Reported measurements

| formula | linear thermal expansion coefficient [10⁻⁶/K], experimental |
|---|---|
| Al6Si2O13 (ceramic, mullite, mean coefficient, 293 to 1273 K) | 5.5 |
| Dy2O3 (C-form, 298 to 773 K) | 7.58 |
| ZrScW2PO12 (orthorhombic, along a, 303 to 873 K) | -3.81 |
| Pt0.9Ir0.1 (273 to 373 K) | 8.87 |
| ZnSiP2 (I-42d, along a, 300 to 1400 K) | 7.8 |
| TiO2 (polycrystal, 298 to 1773 K) | 9.5 |
| Nd (500 K) | 7.5 |
| Al2O3 (R-3c, ceramic, corundum, 99.9% pure, 15-45 um grains, 298 to 1273 K) | 8.3 |